formula & method & superconducting temperature [K] \\
\hline
LaFeAsO0.92F0.08 & experiment & 26 \\
Sm1.2Mo6Se8 (R-3, Chevrel) & experiment & 6.8 \\
Nb2.75SnTa0.25 (Pm-3n, A15) & experiment & 18 \\
FeSe (film, electron-doped by surface K deposition, approximate) & experiment & 46 \\
Ga (film, highest value, enhanced by optimised thin-film deposition) & experiment & 8.6 \\
N0.988Nb (Fm-3m, B1) & experiment & 15 \\
Bi1.8Pb0.2Ba2Ca2Cu3O10 (ceramic, midpoint of resistive transition, nominal composition) & experiment & 115 \\
Pb1.1Mo5.1S6 (Chevrel) & experiment & 13 \\
TlBa2CaCu2O7 (film, epitaxial, annealed in O2 and Tl2O vapor at 800 C, approximate) & experiment & 97 \\
TlBa2CuO5 (Tl-1201) & experiment & 25 \\
Tl2Ba2Ca2Cu3O10 (powder, onset) & experiment & 105 \\
U0.978Ba0.022Be13 & experiment & 0.8 \\
YBa2Cu3O7 (film, zero resistance, top layer on SrTiO3/La0.7Sr0.3MnO3) & experiment & 92 \\
Nd1.85Ce0.15CuO4 (film, transition complete) & experiment & 19 \\
Nd1.84Ce0.16CuO4 (maximum Tc, optimal doping) & experiment & 25 \\
Nb0.8W0.2C (Fm-3m, NaCl type) & experiment & 13 \\
Bi2Sr2CaCu2O8 (Fmmm, highest Tc, O8+delta) & experiment & 96 \\
Ti3Ir (Pm-3n, A15) & experiment & 4.6 \\
Zr0.5Hf0.5V2 (cF24 Laves phase) & experiment & 10 \\
Hg (solid, approximate value) & experiment & 4.2 \\
Hg (solid, approximate, resistance drop near this temperature) & experiment & 4.2 \\
V0.85Ti0.15 (Im-3m, bcc) & experiment & 7 \\
U (α) & experiment & 0.23 \\
H0.1TaS2 (2H) & experiment & 4 \\